Reported measurements

When Pd (75 K) is measured, the linear thermal expansion coefficient is 6.21 10⁻⁶/K.
Researchers measured Ba8Ag4.4Ge41.3 (clathrate type I, 100 to 300 K) and found that its linear thermal expansion coefficient is 12.56 10⁻⁶/K.
When Pu (δ) is measured, the linear thermal expansion coefficient is -10 10⁻⁶/K.
When Cr2O3 (ceramic, 298 to 373 K) is measured, the linear thermal expansion coefficient is 8 10⁻⁶/K.
Researchers measured Al2O3 (ceramic, hot-pressed, fully dense, 293 to 1273 K) and found that its linear thermal expansion coefficient is 8.01 10⁻⁶/K.
Researchers measured Al2O3 (α, 298 K) and found that its linear thermal expansion coefficient is 5.43 10⁻⁶/K.
Researchers measured Nb (Im-3m, bcc) and found that its linear thermal expansion coefficient is 6.892 10⁻⁶/K.
When Ni0.749Mn0.248Fe0.003 (polycrystal, annealed wire, 0.15-0.3 wt% Si, above 751 K phase transition, 841 K) is measured, the linear thermal expansion coefficient is 20.1 10⁻⁶/K.